GaSb (F-43m, zincblende, 300 K) | experimental | band gap 0.8 eV
AgIn5S8 (Fd-3m, cubic spinel, direct, 300 K) | experimental | band gap 1.8 eV